Measured properties

When Sn (I41/amd, white, 298.15 K) is measured, the standard entropy is 51.08 J/(mol K).

Researchers measured AlPO4 (hexagonal, 298.15 K) and found that its standard entropy is 91 J/(mol K).

Researchers measured As (grey, trigonal, 298 K) and found that its standard entropy is 35.1 J/(mol K).

When NaOH (298 K) is measured, the standard entropy is 64.18 J/(mol K).

Researchers measured Cr2O3 (298 K) and found that its standard entropy is 81.17 J/(mol K).

Researchers measured Ce (298.15 K) and found that its standard entropy is 69.454 J/(mol K).

When MgCO3 (R-3c, magnesite, 298.15 K) is measured, the standard entropy is 65.09 J/(mol K).

Researchers measured VCl3 (298 K) and found that its standard entropy is 130.9 J/(mol K).

When Ta5Si3 (298 K) is measured, the standard entropy is 280.9 J/(mol K).

Researchers measured Ca1.019Na0.136K0.006Al2.180Si6.820O18(H2O)7.33 (stilbite, 298 K) and found that its standard entropy is 805.54 J/(mol K).

Researchers measured PH4Br (298 K) and found that its standard entropy is 110.04 J/(mol K).

Researchers measured SnO (romarchite) and found that its standard entropy is 57.17 J/(mol K).

When NaCN (298 K) is measured, the standard entropy is 118 J/(mol K).

When Fe (native iron, 298 K) is measured, the standard entropy is 27.28 J/(mol K).

When Ce2O3 (hexagonal) is measured, the standard entropy is 150.6 J/(mol K).

When MgO (298 K) is measured, the standard entropy is 27.86 J/(mol K).

Researchers measured BaTiO3 (298 K) and found that its standard entropy is 107.9 J/(mol K).

Researchers measured CuCl (298 K) and found that its standard entropy is 87.7 J/(mol K).

Researchers measured Dy2O3 (298 K) and found that its standard entropy is 149.8 J/(mol K).

Researchers measured Fe4.60Ni4.54S8 (pentlandite, 298 K) and found that its standard entropy is 474.9 J/(mol K).

When Co0.84Se (from selected entropy of formation, several compositions, 298.15 K) is measured, the standard entropy is 70.3 J/(mol K).

When Na2SO4 (298 K) is measured, the standard entropy is 150 J/(mol K).

Researchers measured CuI (298 K) and found that its standard entropy is 96.6 J/(mol K).

Researchers measured MnCl2(H2O) and found that its standard entropy is 174.05 J/(mol K).

When USi3 (cubic, 298 K) is measured, the standard entropy is 106.3 J/(mol K).

When Pb(BO2)2 (298 K) is measured, the standard entropy is 131 J/(mol K).

When Pd is measured, the standard entropy is 37 J/(mol K).

When Fe3KH8(PO4)6(H2O)6 (298 K) is measured, the standard entropy is 929.6 J/(mol K).

When NaAl2(AlSi3O10)(OH)2 (paragonite, 298.15 K) is measured, the standard entropy is 277.82 J/(mol K).

Researchers measured FeCO3 (R-3c, siderite, 298 K) and found that its standard entropy is 93 J/(mol K).

When Bi2O3 (298 K) is measured, the standard entropy is 151.46 J/(mol K).

Researchers measured CrO2 (298 K) and found that its standard entropy is 48.15 J/(mol K).